Laboratory data

As measured, Mg2Al4Si5O18 (at 589 nm, cordierite, greatest principal value) is found to have a refractive index of 1.6.
NaH2PO3(H2O)2.5 (at 589 nm, monoclinic, greatest principal value) was studied experimentally, and its refractive index equals 1.4.
As measured, CaSO4 (at 589 nm, soluble anhydrite, middle principal value) is found to have a refractive index of 1.5.
As measured, NaNO3 (at 578 nm, along c, 298 K) is found to have a refractive index of 1.3.
BaCe(CO3)2F (at 589 nm, huanghoite, in the basal plane) was studied experimentally, and its refractive index equals 1.8.
As measured, NH4HCO3 (at 589 nm, teschemacherite, greatest principal value) is found to have a refractive index of 1.6.
CsI (Tl-activated) was studied experimentally, and its refractive index equals 1.8.
VSi2 (P6222, at 12398 nm, C40, along c) was studied experimentally, and its refractive index equals 8.8.